Holmium dodecaboride (HoB12) has no gap: it is a metal. Holmium hexaboride (HoB6) has a gap of 0 eV. It is a metal.